Experimental results

- CoPSe (pararammelsbergite type, 298 K): unit cell (experimental) c = 11.185 Å
- Nb0.2777Ti0.636Mo0.088 (bcc, quenched from 1100 C): unit cell (experimental) a = 3.24 Å